The bandgap of K2SnAs2S6 is about 1.89 eV.

With a bandgap of 1.71 eV, KEuGeS4 is a semiconductor.

The bandgap of KCeSe4 is 1.59 eV.

K2Cu2Sn2Se6 is a semiconductor with a bandgap of approximately 1.04 eV.